According to lab measurements, MnSe (fcc Mn sublattice, approximate) has a Néel temperature of 150 K.

In the laboratory, SmBi (field along [001]; no transition seen down to 1.6 K in another study) shows a Néel temperature of 9 K.

According to lab measurements, DyVO4 has a Néel temperature of 3.1 K.

In the laboratory, EuTl3 (in 6.5 kOe field) shows a Néel temperature of 6.5 K.

According to lab measurements, TmAu2 has a Néel temperature of 3.5 K.

In the laboratory, NaFe3(SO4)2(OH)6 (R-3m, jarosite, upper of two transitions) shows a Néel temperature of 62 K.

According to lab measurements, NdRhPb (P-62m, ZrNiAl type, upper of two successive transitions) has a Néel temperature of 3.6 K.

In the laboratory, NiWO4 shows a Néel temperature of 67 K.